- Sb2O3: band gap (lab-measured) 3.2 eV
- Cs2ZnSn3S8 (α, monoclinic): band gap (lab-measured) 2.9 eV
- CaTiO3 (perovskite): band gap (lab-measured) 3.7 eV
- InSb (direct, 0 K): band gap (lab-measured) 0.2 eV